Measured properties

Task: give the experimental result for FeCr2O4 (chromite, 373 to 1373 K).
Answer: linear thermal expansion coefficient 8.2 10⁻⁶/K

Task: give the experimental result for HfO2 (monoclinic, along c, 301 to 1176 K).
Answer: linear thermal expansion coefficient 11.9 10⁻⁶/K

Q: What linear thermal expansion coefficient has been measured for GaN (P63mc, wurtzite, bulk, along c, 700 to 750 K)?
A: 6.1 10⁻⁶/K.

Q: What linear thermal expansion coefficient has been measured for YBa2Cu3O7 (oxygen content 7-δ, varies on heating; mean spans phase transition, 303 to 1173 K)?
A: 16.9 10⁻⁶/K.

Q: What linear thermal expansion coefficient has been measured for YBaCo3ZnO7 (ceramic, mean, in air, oxygen content nonstoichiometric (delta), 293 to 973 K)?
A: 7.69 10⁻⁶/K.

Task: give the experimental result for U (α, 300 K).
Answer: linear thermal expansion coefficient 13 10⁻⁶/K

Task: give the experimental result for Al0.2Ga0.8PO4 (powder, low-cristobalite, along b).
Answer: linear thermal expansion coefficient 20.3 10⁻⁶/K

Q: What linear thermal expansion coefficient has been measured for Bi2Te3 (in the basal plane, 200 K)?
A: 12 10⁻⁶/K.